Reported measurements

composition, source, electron mass [m_e]
CdS (at Γ), experimental, 0.2
"Ge (cyclotron mass, light electron branch, along [111], 1 K)", experimental, 0.082
"GaSb (film, band edge, Te-doped n-type, nonparabolicity corrected)", experimental, 0.04
"AlSb (F-43m, zincblende)", experimental, 0.4